Experimental results

[lab-measured] Li (I): melting point = 453.7 K
[lab-measured] MgSO4: melting point = 1397 K
[lab-measured] PbS (congruent): melting point = 1400 K
[lab-measured] Ni3Al: melting point = 1660 K
[lab-measured] PbS (exactly stoichiometric composition, incongruent): melting point = 1360 K
[lab-measured] TiO2 (P42/mnm, rutile): melting point = 2095 K
[lab-measured] GaSb (F-43m, zincblende): melting point = 991 K
[lab-measured] P4O6: melting point = 297.1 K
[lab-measured] S (P-1, cyclo-S14, triclinic): melting point = 390 K
[lab-measured] IF5 (monoclinic): melting point = 282.57 K
[lab-measured] SnCl4 (molecular lattice): melting point = 239 K
[lab-measured] LaAlO3: melting point = 2453 K
[lab-measured] SO2 (at 1 atm): melting point = 197.67 K
[lab-measured] GaP (under 35 bar phosphorus vapour pressure): melting point = 1738 K
[lab-measured] Ne (Fm-3m, fcc): melting point = 24.56 K
[lab-measured] Bi2Te3: melting point = 853.15 K
[lab-measured] ReF7 (I): melting point = 321.4 K
[lab-measured] FeCl3 (R-3, BiI3 type): melting point = 577 K
[lab-measured] Yb (β): melting point = 1097 K
[lab-measured] CuBr (cubic (B23)): melting point = 760 K
[lab-measured] ZrO2: melting point = 2970 K
[lab-measured] TbI3: melting point = 1250 K
[lab-measured] In: melting point = 427 K
[lab-measured] TaCl5: melting point = 483 K
[lab-measured] PF3 (I): melting point = 121.8 K
[lab-measured] BaSiO3 (monoclinic): melting point = 1875 K
[lab-measured] Ni (99.95% Ni and Co): melting point = 1728 K
[lab-measured] ThO2 (approximate): melting point = 3572 K
[lab-measured] Au (99.9% Au): melting point = 1336 K
[lab-measured] CuCl: melting point = 700 K
[lab-measured] TiC (Fm-3m, rock-salt): melting point = 3210 K
[lab-measured] Ti (99.0% pure): melting point = 1941 K